MnO2 (P42/mnm, rutile (β, pyrolusite), helicoidal order) by measurement -> magnetic order antiferromagnetic
MnBi2Te4 (layered antiferromagnetic, perpendicular anisotropy) by measurement -> magnetic order antiferromagnetic
YbMnO3 (P63cm, hexagonal, Mn spins) by measurement -> magnetic order antiferromagnetic
YFe2 (crystalline compound, not amorphous) by measurement -> magnetic order ferromagnetic
TlFe1.5Se2 (Fe-vacancy ordered) by measurement -> magnetic order antiferromagnetic
AgFe3(SO4)2(OH)6 (R-3m, jarosite, planar q=0 120° structure, k=(0,0,3/2), low temperature) by measurement -> magnetic order antiferromagnetic
BaFe2S3 by measurement -> magnetic order antiferromagnetic
Bi2NiMnO6 (double perovskite) by measurement -> magnetic order ferromagnetic